Values from experiment

Researchers measured Fe2O3 (powder, hematite, relative to alpha-Fe at room temperature; ball-milled 12 h, in mixture with GdFeO3, for Fe, 85 K) and found that its isomer shift is 0.44 mm/s.
Researchers measured Fe(OH)2 (against alpha-Fe; dispersed on carbon electrode at -1.2 V, in 4 M KOH, for Fe) and found that its isomer shift is 1.1 mm/s.